Measured properties

## PbZrO3 (orthorhombic)
Lab-measured results
unit cell: a = 5.88 Å, b = 11.77 Å, c = 8.22 Å

## ThC1.99 (monoclinic, along c)
Lab-measured results
unit cell: c = 6.74 Å

## CsBr (300 K)
Lab-measured results
unit cell: a = 4.3 Å

## ZnO (P63mc, film, wurtzite)
Lab-measured results
unit cell: a = 3.25 Å, c = 5.19 Å

## InVTe2O8 (P21/n setting)
Lab-measured results
unit cell: a = 7.9 Å, b = 5.14 Å, c = 16.71 Å

## Ni6Si4O10(OH)8 (P63cm, orthohexagonal cell)
Lab-measured results
unit cell: a = 5.29 Å, b = 9.14 Å, c = 7.23 Å

## HBO2 (orthorhombic, HBO2-III)
Lab-measured results
unit cell: a = 8.03 Å, b = 9.69 Å, c = 6.25 Å

## NH4Sc(SO4)2 (P321, powder, trigonal, anhydrous alum type)
Lab-measured results
unit cell: c = 8.27 Å